Experimental results

PbSe (Fm-3m, clausthalite, 300 K) by measurement -> thermal conductivity 1.7 W/(m K)